Experimental results

## Sn (for Ag, along c, 408 to 498 K)
Lab-measured results
activation energy of diffusion: 12.3 kcal/mol

## Nb (polycrystal, for O, 823 to 1373 K)
Lab-measured results
activation energy of diffusion: 25.4 kcal/mol

## Fe0.8386Cr0.1614 (for Fe, 998 to 1050 K)
Lab-measured results
activation energy of diffusion: 51.5 kcal/mol

## Nb (Im-3m, bcc, for Nb)
Lab-measured results
activation energy of diffusion: 95 kcal/mol